- Fe(BF4)2(H2O)6 (deuterated, for Fe, 100 K): quadrupole splitting (experimental) 3.5 mm/s
- SnMg2O4 (Fd-3m, inverse spinel, Sn(IV) on B sites, for Sn): quadrupole splitting (experimental) 1.1 mm/s